SnCl4 (monoclinic) was studied experimentally, and its unit cell equals a = 9.85 Å, b = 6.75 Å, c = 9.98 Å. As measured, LiMgBP2O8(H2O)3 (hexagonal, 173 K) is found to have a unit cell of a = 9.414 Å, c = 15.711 Å. Mn3CuN was studied experimentally, and its unit cell equals a = 3.906 Å. Ag2F (P-3m1, CdI2 type (C6)) was studied experimentally, and its unit cell equals a = 2.99 Å, c = 5.71 Å. As measured, Cu3AsS4 (luzonite, tetragonal) is found to have a unit cell of a = 5.289 Å, c = 10.44 Å. La (hcp) was studied experimentally, and its unit cell equals a = 3.77 Å. BiF3 (cubic, DO3 type) was studied experimentally, and its unit cell equals a = 5.853 Å. NH4FeF4 (orthorhombic, 298 K) was studied experimentally, and its unit cell equals a = 7.58 Å, b = 7.58 Å, c = 6.36 Å. As measured, TiPt3 (P63/mmc, D0_24, Ni3Ti type) is found to have a unit cell of a = 5.52 Å, c = 9.029 Å. As measured, Rb2Sn3S7(H2O)2 (orthorhombic) is found to have a unit cell of a = 3.699 Å, b = 25.882 Å, c = 17.172 Å. B2O3 was studied experimentally, and its unit cell equals a = 7.803 Å, b = 4.613 Å, c = 4.129 Å. As measured, VN0.4 (hexagonal) is found to have a unit cell of a = 2.835 Å, c = 4.541 Å. As measured, Rb2LiScCl6 (Fm-3m, elpasolite (cubic K2NaAlF6 type)) is found to have a unit cell of a = 10.107 Å. Mg3Pr (Fm-3m, BiF3 (DO3) type) was studied experimentally, and its unit cell equals a = 7.39 Å. (NH4)2SiF6 (cryptohalite, cubic) was studied experimentally, and its unit cell equals a = 8.354 Å. URhSn (P-62m, powder, Fe2P type) was studied experimentally, and its unit cell equals a = 7.375 Å, c = 3.996 Å. As measured, ZnPS3 (monoclinic) is found to have a unit cell of c = 6.756 Å. As measured, Ca (hcp) is found to have a unit cell of a = 3.988 Å, c = 6.533 Å. As measured, RhAs2 (arsenopyrite, 298 K) is found to have a unit cell of a = 6.063 Å. As measured, YH2 (fcc) is found to have a unit cell of a = 5.205 Å. As measured, MoO2 (tugarinovite) is found to have a unit cell of a = 5.59 Å, b = 4.82 Å, c = 5.51 Å. Cu0.9484In0.0516 (303 K) was studied experimentally, and its unit cell equals a = 3.663 Å. PbZr0.35Ti0.65O3 (film, tetragonal perovskite, 3000 nm epitaxial (001) film on CaF2) was studied experimentally, and its unit cell equals a = 4.01 Å, c = 4.16 Å. NdCu2Sn2 (P4/nmm, CaBe2Ge2 type) was studied experimentally, and its unit cell equals a = 4.432 Å, c = 10.264 Å. Mo2Zr (Fd-3m, C15) was studied experimentally, and its unit cell equals a = 7.596 Å. As measured, HgS (cinnabar, 298 K) is found to have a unit cell of a = 4.149 Å, c = 9.495 Å. YbTe was studied experimentally, and its unit cell equals a = 6.36 Å. Ca2Al2.965Fe0.035Si3O12(OH) (zoisite, synthetic, 298 K) was studied experimentally, and its unit cell equals a = 16.19 Å, b = 5.551 Å, c = 10.033 Å. As measured, La(Co0.67Nb0.33)O3 (orthorhombic perovskite) is found to have a unit cell of a = 5.58 Å, b = 5.58 Å, c = 7.89 Å. UGaNi (P-62m, Fe2P type, 298 K) was studied experimentally, and its unit cell equals a = 6.715 Å. H2O (ice XI, 5 K) was studied experimentally, and its unit cell equals a = 4.502 Å, b = 7.798 Å, c = 7.328 Å. LaPbBiOS3 (polycrystal, tetragonal) was studied experimentally, and its unit cell equals a = 4.097 Å, c = 19.8 Å.